Laboratory data

Experiment gives SiC (cubic, CVD, 1273 K) a thermal conductivity of 21 W/(m K).
Experiment gives Al (commercial purity, 99%+, 373 K) a thermal conductivity of 183 W/(m K).
Experiment gives SiO2 (amorphous, quartz glass, 293 K) a thermal conductivity of 1.4 W/(m K).
Experiments find that ZrC (298 K) has a thermal conductivity of 20 W/(m K).